Measured properties

Experiment gives DyRhSn (P-62m, Fe2P type, relative to BaSnO3 at 295 K, for Sn, 295 K) an isomer shift of 1.79 mm/s.